Laboratory data

Experiments find that LiMnPO4 (Pnma, at 589 nm, lithiophilite, middle principal value) has a refractive index of 1.673.

Experiments find that Ca2Mg0.2Fe0.8Si2O7 (at 589 nm, melilite, in the basal plane) has a refractive index of 1.67.

Experiment gives Al2OC (at 589 nm, hexagonal, along c) a refractive index of 2.16.

Experiment gives H2O (at 670.8 nm, ice, hexagonal, along c, 268.65 to 272.15 K) a refractive index of 1.3083.

Experiments find that InP (at 920 nm) has a refractive index of 3.5.

Experiments find that KNbO3 (orthorhombic mm2, greatest principal value) has a refractive index of 2.329.

Experiments find that ZrSiO4 (I41/amd, at 589 nm, zircon, high zircon (not metamict), greatest principal value) has a refractive index of 1.984.

Experiment gives Al2O3 (at 1529.52 nm, sapphire) a refractive index of 1.7466.

Experiment gives GaAs0.375P0.625 (polycrystal, at 1030 nm, Se- or Te-doped, n~1e18 cm-3, 300 K) a refractive index of 3.23.

Experiments find that MgHPO4(H2O)3 (Pbca, at 589 nm, newberyite, middle principal value) has a refractive index of 1.517.

Experiments find that CaF2 (Fm-3m, at 1500 nm, fluorite, read from a plotted curve) has a refractive index of 1.429.

Experiment gives Rb2Mn(SO4)2(H2O)6 (at 670.8 nm, least principal value, 298 K) a refractive index of 1.4741.

Experiments find that BaTiO3 (at 650 nm, along c) has a refractive index of 2.364.

Experiment gives CaAl12O19 (at 589 nm, along c) a refractive index of 1.75.

Experiments find that S4N4 (at 589 nm, middle principal value, 298 K) has a refractive index of 2.046.

Experiments find that MgSO4(H2O)5 (at 589 nm, pentahydrite, synthetic, middle principal value) has a refractive index of 1.491.

Experiment gives BaAl2Si2O8(H2O) (at 589 nm, cymrite, hexagonal crystal) a refractive index of 1.614.

Experiments find that Mg2Ca0.2Fe0.5Al5.3Si4O17.6(OH)2.4 (at 589 nm, yoderite, least principal value) has a refractive index of 1.689.

Experiments find that SiO2 (amorphous, at 656.3 nm, vitreous silica, synthetic fused silica) has a refractive index of 1.4564.

Experiment gives Pb3(CO3)2(OH)2 (P31m, at 589 nm, hydrocerussite, in the basal plane) a refractive index of 2.09.

Experiments find that CaAl2(SiO4)2 (at 589 nm, middle principal value) has a refractive index of 1.58.

Experiments find that Na2Fe(SO4)2(OH)(H2O)3 (at 589 nm, sideronatrite, single listed index) has a refractive index of 1.525.

Experiments find that BP (F-43m, at 589.3 nm, zincblende) has a refractive index of 3.1.

Experiments find that ZnS (F-43m, at 1550 nm, sphalerite) has a refractive index of 2.27.

Experiment gives Ca2Pb3(PO4)3Cl (at 589 nm, along c) a refractive index of 1.928.

Experiments find that TlCr(SO4)2(H2O)12 (at 431 nm, alum, 282 to 298 K) has a refractive index of 1.5381.

Experiments find that RbAl(SO4)2(H2O)12 (at 486.1 nm, alum) has a refractive index of 1.4619.

Experiment gives LiB3O5 (at 532 nm, along b) a refractive index of 1.6212.

Experiments find that SiO2 (amorphous, at 67.01 nm, glass) has a refractive index of 0.927.

Experiments find that Zn(NH3)6Cl2 (at 589 nm, in the basal plane) has a refractive index of 1.539.

Experiments find that SiO2 (amorphous, at 435.8 nm, vitreous silica, synthetic fused silica) has a refractive index of 1.4667.

Experiment gives BiFeO3 (film, at 780 nm) a refractive index of 2.6.